Laboratory data

compound	ferroelectric Curie temperature (measured) [K]
YMnO3	1270
BaZr0.03Ti0.97O3 (ceramic, permittivity maximum at 1 kHz)	370
Pb(Zn0.3333Nb0.6667)O3 (rhombohedral perovskite, relaxor)	413
Li2Ge7O15	279
K2SeO4 (improper ferroelectric, incommensurate-to-commensurate lock-in transition, on cooling)	93
BaTiO3 (film, 10 nm thick epitaxially strained film, approximate)	930
RbH2PO4	147
Ba0.65Sr0.35TiO3 (approximate)	292
NaNbO3 (ferroelectric R3c to antiferroelectric Pbma)	73
Pb(Fe0.5Nb0.5)O3 (powder, diffuse transition, absorption minimum on heating)	398
PbZrO3 (ceramic, transition to paraelectric phase, Zr site doped with 1% Hf)	508
Ba2NaNb4.75Ta0.25O15 (tungsten bronze)	786
H2(UO2)2(AsO4)2(H2O)8	253
AlNb3O9 (ceramic)	493
GeTe (cubic to rhombohedral)	670
KNbO3 (Amm2, perovskite)	708
K0.95Li0.05Ta0.48Nb0.52O3 (dielectric peak)	380
Li2Ge7O15 (α)	284
CsH2AsO4 (extrapolated onset)	139
NH4IO3 (approximate)	368
K0.95Li0.05Ta0.31Nb0.69O3	500
Bi0.714Ba0.3Fe0.7Ti0.3O3 (ceramic, nominal composition, 2% excess Bi)	801
BiFeO3 (rhombohedral)	1100
PbYb0.25Nb0.25Ti0.5O3 (perovskite, morphotropic phase boundary composition)	633
Li2Ge7O15 (Cr3+-doped)	284
BaTiO3 (perovskite)	380
PbMn0.5Nb0.5O3 (perovskite)	293
Sr3.75Ba1.25Nb10O30 (tungsten bronze, diffuse transition, approximate)	330
BaTiO3 (tetragonal)	395
KH2PO4 (on cooling, tetragonal to orthorhombic)	123